Laboratory data

Experiments find that UO2 (for O) has a Frenkel pair formation energy of 79 kcal/mol.